Measured properties

formula	mean surface energy (measured) [J/m²]
Fe (approximate, solid-vapour)	1.9